Reported measurements

When ZrSe3 (P21/m, ZrSe3 type, diffuse reflectance spectroscopy) is measured, the optical gap is 1.11 eV.
Researchers measured MgTiO3 and found that its optical gap is 3.7 eV.
When H2 (solid, electronic excitation threshold at zero pressure) is measured, the optical gap is 10.9 eV.
Researchers measured In2Te3 (β, absorption, 354 K) and found that its optical gap is 1.02 eV.
When BiOCl (tetragonal matlockite) is measured, the optical gap is 3.22 eV.
Researchers measured SiO2 (α-quartz, absorption edge) and found that its optical gap is 9.3 eV.
When Si (amorphous, film, a-Si:H, hydrogenated, p-type, heavily boron-doped, 13 MHz glow discharge) is measured, the optical gap is 1.51 eV.
When CdTe (direct, 300 K) is measured, the optical gap is 1.5 eV.
When CuInSe2 (film, direct, film annealed at 400 C, Cu/In 1.07, Tauc plot) is measured, the optical gap is 1.14 eV.
When NiO (film, 20 nm thick, HiPIMS with 25 µs pulses, UV-Vis-NIR spectrophotometry, 298 K) is measured, the optical gap is 4.13 eV.
Researchers measured TiO2 (I41/amd, film, anatase, strained epitaxial film, indirect allowed Tauc plot, ellipsometry) and found that its optical gap is 3.51 eV.
When ZnO (film, Al-doped 3 wt%, as-deposited) is measured, the optical gap is 3.5 eV.
Researchers measured ZnTe (film, direct, Tauc plot) and found that its optical gap is 2.21 eV.
When TiO2 (film, N-S co-doped sol-gel, iron-oxide contaminated, on chemically cleaned stainless steel, diffuse reflectance) is measured, the optical gap is 3.13 eV.
Researchers measured GaP (optical absorption edge extrapolation) and found that its optical gap is 2.36 eV.
Researchers measured Sb2Se1.5Te1.5 (optical properties) and found that its optical gap is 0.09 eV.
Researchers measured ZnS (approximate one-photon absorption edge, Cu-doped) and found that its optical gap is 3.7 eV.
When La2SiO5 (Pr3+ doped, diffuse reflectance) is measured, the optical gap is 5.0 eV.
When ZnS (approximate one-photon absorption edge) is measured, the optical gap is 3.8 eV.
When ZnS (powder, host absorption near 338 nm, Tm-doped phosphor, mixed wurtzite and sphalerite, photoluminescence excitation) is measured, the optical gap is 3.67 eV.
When SrSnO3 (powder, orthorhombic, from absorption edge wavelength, nanocrystalline powder, UV-visible absorption edge, 298 K) is measured, the optical gap is 3.86 eV.
Researchers measured Sm2S3 (I-43d, film, Th3P4 type, approximate, polycrystalline film, optical absorption) and found that its optical gap is 2.2 eV.
Researchers measured CdTe (film, approximate, electrodeposited film, absorption) and found that its optical gap is 1.5 eV.
When K2Fe4O7 (powder, UV-visible diffuse reflectance) is measured, the optical gap is 1.44 eV.
When Fe2O3 (film, α, anodic barrier-type film annealed at 450 °C) is measured, the optical gap is 2.0 eV.
Researchers measured Li0.312V2O5 (film, indirect, polycrystalline, 5 nm grains, optical absorption extrapolation) and found that its optical gap is 2.69 eV.
When GaSb (300 K) is measured, the optical gap is 0.68 eV.
Researchers measured ZrSe2 (nominal composition, actually Se-deficient, optical measurements) and found that its optical gap is 1.2 eV.
When FeSi2 (film, β, direct, near-infrared absorption) is measured, the optical gap is 0.86 eV.
When GaSb (approximate, 298 K) is measured, the optical gap is 0.71 eV.
Researchers measured AlN (film, direct-gap plot, sputtered, contains 2 or 8% oxygen, VUV thin-film absorption) and found that its optical gap is 5.8 eV.
When MnSe (provisional value, reflectance) is measured, the optical gap is 2.0 eV.